Laboratory data

formula, source, magnetic order
GdRu2Si2, experimental, antiferromagnetic
URhGe (weak), experimental, ferromagnetic
Y3Co0.5Ni12.5B2, experimental, ferromagnetic
"GdCo2 (Fd-3m, MgCu2 type)", experimental, ferrimagnetic
MnAu3, experimental, antiferromagnetic
EuGd2S4, experimental, ferromagnetic
"Ga0.968Mn0.032P (film, effective Mn concentration, ion implanted and pulsed laser melted)", experimental, ferromagnetic
"CaFe3Si2O8(OH) (ilvaite, antiferromagnetic double chains)", experimental, antiferromagnetic
CeAgSb2, experimental, ferromagnetic
"PrBa2Cu3O7 (Pmmm, orthorhombic)", experimental, antiferromagnetic
"TbNi2B2C (longitudinal spin-density wave, weak ferromagnetism below about 8 K)", experimental, antiferromagnetic
"La0.5Ba0.5CoO2.95 (ceramic, perovskite)", experimental, ferromagnetic